## Ag (film, at 492 nm, evaporated)
Lab-measured results
refractive index: 0.12

## Na2Mg(SO4)2(H2O)4 (at 589 nm, least principal value)
Lab-measured results
refractive index: 1.5

## AsS (at 630 nm, realgar, greatest principal value, 298 K)
Lab-measured results
refractive index: 2.7

## C (Fd-3m, at 177 nm, diamond)
Lab-measured results
refractive index: 3.5